Ni0.85P0.15 (amorphous, electrodeposited, about 400 um thick) | experimental | Curie temperature 190 K
Mn3GaC | experimental | Curie temperature 251 K